Measured properties

composition & method & density [g/cm³] \\
\hline
Pb5(PO4)3Cl (pyromorphite, specific gravity) & experiment & 7 \\
BaMoO3 (Pm-3m, cubic perovskite, theoretical density) & experiment & 7.1 \\
NbSe4I0.33 (P4/mnc) & experiment & 5.2 \\
Cu3AsS4 (298 K) & experiment & 4.4 \\
Fe(SO4)(OH)(H2O)3 (amarantite) & experiment & 2.2 \\
Sc2O3 (powder, given as specific gravity) & experiment & 3.9 \\
Na0.75Fe0.75Ti1.25O4 (Pnma, X-ray density) & experiment & 3.9 \\
GdAlO3 (Pnma, perovskite, Ce-doped) & experiment & 7.2 \\
Gd3Ga5O12 (Ia-3d, garnet) & experiment & 7 \\
CaMgSi2O6 (diopside, 298 K) & experiment & 3.3 \\
NdScO3 (perovskite, from unit-cell volume) & experiment & 6.1 \\
MgAl2O4 (spinel, 298 K) & experiment & 3.6 \\
FeSO4(H2O) & experiment & 3 \\
Yb2C3 (I-43d, Pu2C3 type, X-ray density; prepared at 70 kbar, 1300 C) & experiment & 9.7 \\
Mg21Ga5Hg3 (I41/a, Ge8Pd21 type, calculated from X-ray cell) & experiment & 4 \\
Na0.1K0.9Cl (directly measured bulk density, includes Schottky defects) & experiment & 2 \\
Yb0.35Co4Sb12 (skutterudite, theoretical (fully dense) value) & experiment & 7.6 \\
W (cubic) & experiment & 19 \\
CuAl (body-centered orthorhombic) & experiment & 5.1 \\
Mn (complex cubic, 293 K) & experiment & 7.4 \\
LiYO2 & experiment & 4.1 \\
Ni0.7799Cr0.2201 (composition converted from weight percent) & experiment & 8.4 \\
ThO2 (thorianite, mineral, from specific gravity) & experiment & 9.7 \\
CO (solid) & experiment & 0.93 \\